In the laboratory, TiO2 (P42/mnm, rutile, white light, natural mineral, mean value) shows a reflectance of 20.2 %.